Experiments find that Ti0.2V0.8 (bcc) has a superconducting temperature of 7.5 K.

Experiments find that ScRh2 (Fd-3m, C15) has a superconducting temperature of 6.2 K.

Experiment gives YBa2Cu3O7 (Y123) a superconducting temperature of 92 K.

Experiments find that Tl2Ba2CuO6 (Tl-2201, maximum, optimal doping) has a superconducting temperature of 90 K.

Experiment gives Nb2.98Ge (Pm-3n, film, A-15, onset, transition ends at 20.2 K) a superconducting temperature of 22 K.

Experiments find that Mo0.9Re0.1 (Im-3m, bcc) has a superconducting temperature of 2.9 K.

Experiments find that Mo3Se4 (Mo3Se4 type, upper end of transition width, zero pressure) has a superconducting temperature of 6.3 K.

Experiments find that Nb (zero magnetic field) has a superconducting temperature of 9.2 K.

Experiment gives Ti2Co (maximum reported value) a superconducting temperature of 3.4 K.

Experiment gives ErRh4B4 (film, evaporated on sapphire, nominal composition) a superconducting temperature of 8.3 K.

Experiments find that Sn (isotopically enriched, average mass 123.0) has a superconducting temperature of 3.7 K.

Experiment gives Mo2Re a superconducting temperature of 11 K.

Experiments find that Ba2YCu3O7 (Pmmm, orthorhombic defect perovskite, approximate) has a superconducting temperature of 93 K.

Experiments find that YBa2Cu3O6.7 (film, underdoped) has a superconducting temperature of 70 K.

Experiment gives Ta0.335Nb0.335Hf0.11Zr0.11Ti0.11 (bcc) a superconducting temperature of 7.3 K.

Experiment gives Tl0.75Pb0.25Sr2CaCu2O7 (onset) a superconducting temperature of 70 K.